Reported measurements

By experiment, one obtains for Al0.53In0.47P (indirect, lattice matched to GaAs) a band gap of 2.3 eV.